Laboratory data

## Zn (at 589.3 nm)
Experimental results
refractive index: 1.932

## CoGaF5(H2O)7 (at 589 nm, single value listed)
Experimental results
refractive index: 1.45

## Rb4Th(NCS)8(H2O)2 (at 589 nm, least principal value)
Experimental results
refractive index: 1.666

## W (at 632.8 nm)
Experimental results
refractive index: 3.41

## K2SiO3(H2O) (at 589 nm, average index)
Experimental results
refractive index: 1.5

## NiO (at 671 nm, bunsenite, mineral, lithium light)
Experimental results
refractive index: 2.37

## CdTe (polycrystal, at 5000 nm, 298 K)
Experimental results
refractive index: 2.6922

## K0.6Na0.4AlSi3O8 (at 589 nm, sanidine, natural zoned crystal, margin, greatest principal value)
Experimental results
refractive index: 1.529